Measurements on Lu2Ni21B6 (Fm-3m, 298 K) yield a unit cell of a = 10.63 Å.
By experiment, one obtains for Al7Cu2Fe (tetragonal, grains in Al-Cu-Fe-Si alloy, up to 0.9% Si) a unit cell of c = 14.83 Å.
By experiment, one obtains for Ca(UO2)2(PO4)2(H2O)10.5 (H5_9 type) a unit cell of a = 7 Å, c = 20.67 Å.
Measurements on Mg2TiO4 (Fd-3m, spinel, high-temperature form synthesized at 973 K) yield a unit cell of a = 8.44 Å.
By experiment, one obtains for TbMg2 (P63/mmc, MgZn2 type (C14)) a unit cell of a = 6.09 Å, c = 9.81 Å.
By experiment, one obtains for PuNi4 (PuNi4 type, monoclinic) a unit cell of a = 4.87 Å, b = 8.46 Å, c = 10.27 Å.
By experiment, one obtains for Ni3C (h.c.p. Ni atoms, interstitial A3 type) a unit cell of a = 2.64 Å, c = 4.33 Å.
Measurements on Tb2ZrSe5 (orthorhombic) yield a unit cell of a = 12.02 Å, b = 7.6 Å, c = 8.14 Å.
By experiment, one obtains for Ho(Co0.84Mo0.16)12 (I4/mmm, ThMn12 type) a unit cell of a = 8.42 Å, c = 4.73 Å.
Measurements on Co3Sn2S2 (rhombohedral, hexagonal setting) yield a unit cell of a = 5.36 Å.
Measurements on Cs yield a unit cell of a = 6.04 Å.
Measurements on ThFe5 (P6/mmm, CaZn5 type) yield a unit cell of a = 5.13 Å, c = 4.02 Å.
By experiment, one obtains for Fe3B (Fe3C type) a unit cell of a = 5.41 Å, b = 6.67 Å, c = 4.45 Å.
Measurements on Na2Ca2Al6Si9O30(H2O)8 (mesolite) yield a unit cell of a = 56.7 Å, b = 6.55 Å, c = 18.48 Å.
By experiment, one obtains for Ba2CePuO6 (ordered perovskite) a unit cell of a = 8.72 Å.
Measurements on Ba2.7Ga5.4Ge3.6S18 (trigonal) yield a unit cell of a = 9.6 Å, c = 8.68 Å.
Measurements on K2Ni2O5 (tetragonal) yield a unit cell of a = 4.93 Å, c = 6.1 Å.
By experiment, one obtains for Ba(VO)3(P2O7)2 (P11b setting, unique axis c, intergrowth) a unit cell of a = 7.69 Å, b = 10.09 Å, c = 16.75 Å.
Measurements on Na6MgB24O40(H2O)22 (rivadavite) yield a unit cell of a = 14.78 Å, b = 8.01 Å, c = 11.13 Å.
By experiment, one obtains for Sr0.5Ca0.5CuO2 (tetragonal) a unit cell of a = 3.89 Å, c = 3.31 Å.
By experiment, one obtains for Na1.2Eu3.4Ge3S9Cl2 (hexagonal) a unit cell of a = 9.54 Å, c = 11.72 Å.
By experiment, one obtains for Ca(IO3)2(H2O) (brüggenite) a unit cell of a = 8.51 Å, b = 10 Å, c = 7.5 Å.
Measurements on CdS (F-43m, sphalerite) yield a unit cell of a = 5.8 Å.
By experiment, one obtains for Co (Fm-3m, fcc, 1493 K) a unit cell of a = 3.63 Å.
By experiment, one obtains for Na2ZrSi3O9(H2O)2 (P63/mmc, catapleite) a unit cell of a = 7.4 Å, c = 10.07 Å.
Measurements on ThGeO4 (I41/amd, powder, zircon, 300 K) yield a unit cell of a = 7.24 Å, c = 6.54 Å.
By experiment, one obtains for YSF (P63/mmc, hexagonal β) a unit cell of a = 4.06 Å, c = 16.69 Å.
By experiment, one obtains for Co0.25Zn0.75Al2O4 (Fd-3m, spinel) a unit cell of a = 8.09 Å.
By experiment, one obtains for Li4.1Al0.1Si0.9S4 (cubic high-temperature modification) a unit cell of a = 10.06 Å.
By experiment, one obtains for AgSbS2 (miargyrite) a unit cell of a = 13.17 Å, b = 4.39 Å, c = 12.83 Å.
Measurements on ZnF2 (tetragonal) yield a unit cell of a = 4.73 Å, c = 3.15 Å.
By experiment, one obtains for SrPd2Sb2 (I4/mmm, high-temperature form, ThCr2Si2 type) a unit cell of a = 4.59 Å, c = 10.74 Å.